Reported measurements

| composition | band gap [eV], lab-measured |
|---|---|
| ZrI2 (α (β-MoTe2 type), approximate, electrical) | 0.1 |
| BaCuTeF (P4/nmm, bulk sample, 298 K) | 2.3 |
| ScN | 0.9 |
| Ga0.63In0.37P (indirect, pressure on p-n diode, 300 K) | 2.17 |